Laboratory data

compound, source, refractive index
"Na2S2O6(H2O)2 (yellow light, middle principal value)", measured, 1.5
"Al2SiO5 (at 589 nm, kyanite, mean index)", measured, 1.7
Sr (at 633 nm), measured, 0.62
TiO2 (median index), measured, 2.7
KI (at 1550 nm), measured, 1.6
"Mg2SiO4 (Pnma, at 1140 nm, forsterite, middle principal value)", measured, 1.7
"Ca3V8O22(H2O)15 (I41/amd, at 589 nm, sherwoodite, along c)", measured, 1.7
"Be2SiO4 (R-3, at 508 nm, phenakite, relative to air, in the basal plane)", measured, 1.7
"CuSO4(H2O)5 (at 589 nm, chalcanthite, middle principal value)", measured, 1.5
"HgGa2S4 (at 11000 nm, in the basal plane)", measured, 2.4
Ge (at 7000 nm), measured, 4
"Sr(NO3)2 (at 589 nm, cubic)", measured, 1.6
"CaMnSi2O6 (at 589 nm, bustamite, greatest principal value)", measured, 1.7
"Lu3Al5O12 (Ia-3d, garnet)", measured, 1.8
"CaTiSiO5 (at 589 nm, sphene, natural, near-ideal composition, least principal value)", measured, 1.9
InSb (mean over infrared transmission region), measured, 4